Values from experiment

| formula | size of the conduction band offset [eV], lab-measured |
|---|---|
| GdScO3 (film, with Si, GdScO3's edge is higher) | 2 |
| SiO2 (amorphous, film, with Si, SiO2's edge is higher) | 3.25 |
| Ga2O3 (C2/m, β, AlN by plasma-enhanced CVD, with AlN) | 0.58 |
| SrTiO3 (film, oxide grown by MBE, with GaAs) | 0.6 |
| Al0.3Ga0.7As (with GaAs, Al0.3Ga0.7As's edge is higher) | 0.22 |
| HfO2 (film, on Si(100), from measured gap and valence offset with Si gap 1.12 eV, with Si, HfO2's edge is higher) | 1.91 |
| ZrO2 (film, oxide grown by PLD, with Ge, ZrO2's edge is higher) | 1.79 |
| SiO2 (film, ALD film, with GaN, SiO2's edge is higher) | 3 |
| In0.53Ga0.47As (with In0.52Al0.48As) | 0.47 |
| GaN (with AlN, AlN's edge is higher) | 2.1 |
| In0.69Ga0.31As (strained InGaAs, with InP) | 0.315 |
| HfO2 (plasma oxidation of Hf, with GaN, HfO2's edge is higher) | 2.5 |
| GaAs (with Al0.3Ga0.7As, Al0.3Ga0.7As's edge is higher) | 0.24 |
| Al2O3 (film, ALD film, with Al0.25Ga0.75N, Al2O3's edge is higher) | 1.8 |
| ZrO2 (with Si, ZrO2's edge is higher) | 1.4 |
| ZnSe (with GaAs) | 0.113 |
| GaN (deposited Al2O3 layer on GaN, with Al2O3, 298 K) | 2.1 |
| Si (approximate; crystalline Si (100) with amorphous nitride film; Si gap taken as 1.1 eV, with Si0.55N0.45, Si0.55N0.45's edge is higher) | 0.1 |
| Si (amorphous oxide, with SiO2, SiO2's edge is higher) | 3.1 |
| SiO2 (with Ga2O3, SiO2's edge is higher) | 2.9 |
| Al2O3 (film, ALD oxide, threshold extrapolated to zero field, Ge gap subtracted, with Ge, Al2O3's edge is higher) | 2.1 |
| CuInSe2 (amorphous Si on fractured CuInSe2, with Si, Si's edge is higher) | 0.21 |
| HfO2 (film, ALD with O3, GeO2 interlayer about 2 nm, with Ge, HfO2's edge is higher) | 2 |
| ZnO (polycrystal, thermally deposited CdS overlayer, with CdS) | 0.3 |